Reported measurements

When Pr1.112Fe4B4 (rare-earth sublattice subcell of composite structure, 298 K) is measured, the unit cell is c = 3.499 Å. When Ba2SnS4 (α, modified β-K2SO4 type) is measured, the unit cell is a = 8.481 Å, b = 8.526 Å, c = 12.28 Å. When B4C (hexagonal) is measured, the unit cell is a = 5.633 Å, c = 12.164 Å. Researchers measured Sc7Cl10 and found that its unit cell is a = 18.62 Å, b = 3.537 Å, c = 12.25 Å. Researchers measured Ce3Si3Al3O12N2 (P321, powder, U-phase, nominal composition, slightly variable) and found that its unit cell is a = 8.033 Å, c = 4.878 Å. When Mg3Si4O10(OH)2 (talc, in natural mixture with chlorite) is measured, the unit cell is b = 9.15 Å. When Ca2Al4Si8O24(H2O)13 (chabazite, hexagonal axes) is measured, the unit cell is a = 13.78 Å, c = 15.06 Å. When Nd2NiB10 (298 K) is measured, the unit cell is a = 5.614 Å, b = 11.192 Å, c = 4.177 Å.